Values from experiment

By experiment, one obtains for GaN (film, tentatively C interstitial along threading dislocations, MBE, for C) a defect level below the conduction band of 1.35 eV. By experiment, one obtains for SiC (P63mc, film, 4H, acceptor, cubic Si site, n-type epilayer, for Ti) a defect level below the conduction band of 0.17 eV. By experiment, one obtains for Si (donor, ionisation energy, for Sb) a defect level below the conduction band of 0.039 eV. By experiment, one obtains for AgCl (donor E', thermal activation energy, chalcogenide ion presumed on halide site, for O) a defect level below the conduction band of 0.127 eV. By experiment, one obtains for GaAs (deep donor, for O) a defect level below the conduction band of 0.83 eV. By experiment, one obtains for Ge (acceptor, plastically deformed n-type, for dislocation) a defect level below the conduction band of 0.33 eV. By experiment, one obtains for Ge (donor ionization energy, for As) a defect level below the conduction band of 0.013 eV. By experiment, one obtains for Si (donor, interstitial, implanted, annealed 720 C, for Na) a defect level below the conduction band of 0.032 eV. Measurements on Si (charge state 2-, for vacancy) yield a defect level below the conduction band of 0.09 eV. Measurements on ZnO (acceptor, for Cu) yield a defect level below the conduction band of 0.17 eV. Measurements on Si (double donor, +/++, formed at 350-500 C, for oxygen thermal donor) yield a defect level below the conduction band of 0.132 eV. Measurements on GaN (deep level, for Si) yield a defect level below the conduction band of 0.59 eV. By experiment, one obtains for Ge (donor or acceptor, type undetermined, for Au) a defect level below the conduction band of 0.2 eV. Measurements on GaAs (donor, for Te) yield a defect level below the conduction band of 0.0059 eV. By experiment, one obtains for SiO2 (amorphous, film, acceptor (electron trap), 0/-1, for O vacancy) a defect level below the conduction band of 1 eV. Measurements on SiC (P63mc, 4H, double acceptor, (-/2-) charge transition, hexagonal site, 51Cr implanted, for Cr) yield a defect level below the conduction band of 0.15 eV. Measurements on KCl (donor, thermal dissociation energy W from exp(-W/2kT), additively coloured crystal, for F centre) yield a defect level below the conduction band of 2 eV. By experiment, one obtains for Si (iron-boron pair, p-type Si, for FeB pair) a defect level below the conduction band of 0.23 eV. By experiment, one obtains for Ge (acceptor, approximate value, for dislocation) a defect level below the conduction band of 0.15 eV. Measurements on Si (irradiated, pulled crystal, for oxygen-vacancy pair) yield a defect level below the conduction band of 0.17 eV. By experiment, one obtains for C (Fd-3m, diamond, deep donor, approximate value, for N A aggregate) a defect level below the conduction band of 4 eV. Measurements on Ge (acceptor, third of three acceptor levels, for Au) yield a defect level below the conduction band of 0.04 eV. Measurements on Si (for dislocation) yield a defect level below the conduction band of 0.38 eV. Measurements on InP (acceptor, Cr3+/Cr2+, for Cr) yield a defect level below the conduction band of 0.39 eV. By experiment, one obtains for Ge (donor, ionisation energy, for P) a defect level below the conduction band of 0.012 eV. By experiment, one obtains for SiC (F-43m, 3C, donor, originally assigned as acceptor, for W) a defect level below the conduction band of 0.47 eV. By experiment, one obtains for Ga2O3 (film, β, donor, Si-doped film, for O vacancy) a defect level below the conduction band of 1.37 eV. By experiment, one obtains for GaAs (EL2 electron trap, n-type, after rapid thermal processing, for As antisite (EL2)) a defect level below the conduction band of 0.82 eV. Measurements on CdTe (donor, singly ionised centre, for Te vacancy) yield a defect level below the conduction band of 0.023 eV. Measurements on Si (A-center, for vacancy-oxygen complex) yield a defect level below the conduction band of 0.17 eV. By experiment, one obtains for KCl (thermal ionization energy of F' centre, from thermal lifetime, for F' centre (anion vacancy with two electrons)) a defect level below the conduction band of 0.53 eV. Measurements on Si (acceptor, -/0, for Au) yield a defect level below the conduction band of 0.53 eV.